Measured properties

Experiments find that Rb2In1.91Ga1.09 (I4/mmm, Cs2In3 type) has a unit cell of a = 6.473 Å, c = 16.075 Å.
Experiments find that MnFeGaO4 (Fd-3m, spinel) has a unit cell of a = 8.487 Å.
Experiment gives U3Si (I4/mcm, U3Si type, body-centered tetragonal) a unit cell of a = 6.029 Å, c = 8.697 Å.
Experiments find that CaWO4 (I41/a, scheelite, recovered after high-pressure laser heating, 298 K) has a unit cell of a = 5.24 Å, c = 11.374 Å.
Experiment gives NaFePO4 (triphylite) a unit cell of a = 10.406 Å, b = 6.221 Å, c = 4.946 Å.
Experiments find that TiCu (P4/nmm, polycrystal, γ, B11 type, crystallised from amorphous TiCu) has a unit cell of a = 3.12 Å, c = 5.95 Å.
Experiments find that Tl1.75Eu0.25Mo6Se6 (powder, hexagonal, nominal composition) has a unit cell of a = 8.89 Å, c = 4.487 Å.
Experiments find that CrSb (NiAs type) has a unit cell of a = 4.11 Å.
Experiment gives Te (trigonal) a unit cell of a = 4.45 Å, c = 5.91 Å.
Experiment gives EuTe4 (orthorhombic, normal state cell, without CDW superstructure, 298 K) a unit cell of a = 4.512 Å, b = 4.635 Å, c = 15.675 Å.
Experiment gives Na2ThF6 (δ) a unit cell of a = 6.15 Å, c = 7.37 Å.
Experiment gives PBr5 a unit cell of a = 5.63 Å, b = 16.94 Å, c = 8.31 Å.
Experiments find that SnS (herzenbergite, GeS type) has a unit cell of a = 4.328 Å, b = 11.19 Å, c = 3.978 Å.
Experiments find that AgSbSe2 (LiFeO2 structure) has a unit cell of a = 5.786 Å.
Experiments find that AlP (F-43m, sphalerite, 298 K) has a unit cell of a = 5.451 Å.
Experiments find that UNi5 (cubic) has a unit cell of a = 6.783 Å.